[experimental] SiC (sample density 3.128 g/cm3, 298 K): Poisson's ratio = 0.18